Experimental results

## C (graphite, in the basal plane)
Lab-measured results
Young's modulus: 1060 GPa

## SiC (mirror substrate grade, density 3.05 g/cm3)
Lab-measured results
Young's modulus: 400 GPa

## Hf (alpha, hcp, 293 K)
Lab-measured results
Young's modulus: 137 GPa

## Ti0.9064Cr0.0936 (polycrystal, β (bcc), VRH average of measured single-crystal constants)
Lab-measured results
Young's modulus: 84 GPa

## BN (polycrystal, drawn fibre, along fibre axis, stretched at 2000 °C)
Lab-measured results
Young's modulus: 345 GPa

## TiB2 (ceramic, 6.0 um grains, density 4.56 g/cm3, 0.16 wt% Ni)
Lab-measured results
Young's modulus: 537 GPa

## NiAl (stoichiometric, along [100])
Lab-measured results
Young's modulus: 100 GPa

## Si
Lab-measured results
Young's modulus: 168 GPa

## SiC (ceramic, hot pressed, grade SiC-HPN)
Lab-measured results
Young's modulus: 443 GPa

## MgAl2O4 (ceramic, spinel, 1573 K)
Lab-measured results
Young's modulus: 139 GPa

## NaCl
Lab-measured results
Young's modulus: 40 GPa

## Al6Si2O13 (ceramic, mullite, 298 K)
Lab-measured results
Young's modulus: 210 GPa

## Si (film, polycrystalline, PolyMUMPS polysilicon, isotropic approximation)
Lab-measured results
Young's modulus: 162 GPa

## Al2O3 (ceramic, 99.5% alumina, bulk density 3.85 g/cm3)
Lab-measured results
Young's modulus: 363 GPa

## Si3N4 (ceramic, sintered)
Lab-measured results
Young's modulus: 284 GPa

## SiC (bulk material, not whisker)
Lab-measured results
Young's modulus: 450 GPa

## Cu0.854Zn0.146 (polycrystal, 85 Cu, 15 Zn by weight, grain size 0.050 mm)
Lab-measured results
Young's modulus: 117 GPa

## BaTiO3 (ceramic, cubic, above Tc)
Lab-measured results
Young's modulus: 120 GPa

## Fe (polycrystal, electrolytic)
Lab-measured results
Young's modulus: 206 GPa

## Be
Lab-measured results
Young's modulus: 294 GPa

## Sm0.58Y0.42S (Fm-3m, NaCl type, along [111])
Lab-measured results
Young's modulus: 72 GPa

## Si3N4 (fiber or whisker reinforcement)
Lab-measured results
Young's modulus: 385 GPa

## Si (film, undoped LPCVD polysilicon, deposited at 620 °C, 0.46 μm thick)
Lab-measured results
Young's modulus: 162 GPa

## C (amorphous, film, tetrahedral amorphous carbon (ta-C))
Lab-measured results
Young's modulus: 750 GPa

## H2O (P63/mmc, ice, isotropic aggregate average from single-crystal elastic constants, 270 K)
Lab-measured results
Young's modulus: 9 GPa

## Al2O3 (film, γ, nanocrystalline pulsed-sputtered coating)
Lab-measured results
Young's modulus: 352 GPa

## Se (hexagonal, isotropic average of single-crystal elastic constants)
Lab-measured results
Young's modulus: 23 GPa

## Ti3GeC2 (ceramic)
Lab-measured results
Young's modulus: 323 GPa

## HgSe (film, on GaSb (211)B substrate)
Lab-measured results
Young's modulus: 57 GPa

## Al2O3 (ceramic, 99% alumina)
Lab-measured results
Young's modulus: 331 GPa

## NaCl (halite)
Lab-measured results
Young's modulus: 36 GPa

## BN (monolayer, h-BN, tape-exfoliated, low defect density, in the basal plane)
Lab-measured results
Young's modulus: 865 GPa